Q: What unit cell has been measured for HAlO2 (diaspore)?
A: a = 4.41 Å, b = 9.41 Å, c = 2.85 Å.

Task: give the experimental result for MnB (B27).
Answer: unit cell a = 4.15 Å, b = 5.56 Å, c = 2.98 Å

Q: What unit cell has been measured for Ca(OH)2 (P-3m1)?
A: a = 3.589 Å, c = 4.911 Å.

Q: What unit cell has been measured for RbH (Fm-3m, B1)?
A: a = 6.049 Å.

Task: give the experimental result for InSb (F-43m, zinc blende).
Answer: unit cell a = 6.45 Å

Q: What unit cell has been measured for SrF2 (Fm-3m, CaF2 type)?
A: a = 5.79 Å.

Task: give the experimental result for InSb (F-43m, zincblende, 300 K).
Answer: unit cell a = 6.48 Å

Q: What unit cell has been measured for VC (Fm-3m, NaCl type)?
A: a = 4.182 Å.